Experimental results

[measured] Si (donor, substitutional, at liquid-helium temperature, for Bi): defect level below the conduction band = 71 meV